By experiment, one obtains for Sr2Fe0.9V0.1MoO6 (I4/m, tetragonal double perovskite) a saturation moment per atom of 0.267 μB.
By experiment, one obtains for Fe30Pd50Si12B8 (amorphous, total moment divided by Fe atoms, 4.2 K) a saturation moment per atom of 1.01 μB.
Measurements on MnAs (extrapolated to 50 at.% As and 0 K, 0 K) yield a saturation moment per atom of 1.7 μB.
Measurements on Nd3Co11Ni2B2 yield a saturation moment per atom of 1.02 μB.
By experiment, one obtains for Pt0.898Co0.102 a saturation moment per atom of 0.34 μB.
Measurements on ZrZn2 (saturation) yield a saturation moment per atom of 0.06 μB.
Measurements on Ni0.4Zn0.6Fe2O4 (Fd-3m, spinel) yield a saturation moment per atom of 0.743 μB.
Measurements on Pr2Fe4Co10B (powder, extrapolated to 1/H = 0, 295 K) yield a saturation moment per atom of 1.53 μB.
Measurements on Nd1.2Fe9.8V2.2 (I4/mmm, polycrystal, ThMn12 type, nominal composition, dominant phase, 298 K) yield a saturation moment per atom of 1.14 μB.
Measurements on Gd6Mn23 (in applied field of 50 kOe, 4.2 K) yield a saturation moment per atom of 1.9 μB.
Measurements on Ni1.68Co0.32Mn1.24Fe0.04Ga0.72 (tetragonal, at 5 T, martensitic state, 5 K) yield a saturation moment per atom of 0.564 μB.
Measurements on Fe0.525Ge0.475 (amorphous, film, per Fe atom, low-temperature value, 0 K) yield a saturation moment per atom of 1.09 μB.
Measurements on Fe (absolute saturation, 0 K) yield a saturation moment per atom of 2.221 μB.
By experiment, one obtains for MnFe2O4 (Fd-3m, spinel, 10 K) a saturation moment per atom of 0.6436 μB.
By experiment, one obtains for Fe2Zr (Fd-3m, C15, 4.2 K) a saturation moment per atom of 1.07 μB.
Measurements on Mg1.3Fe1.4Ti0.3O4 (Fd-3m, polycrystal, spinel, quenched from 1200 C) yield a saturation moment per atom of 0.261 μB.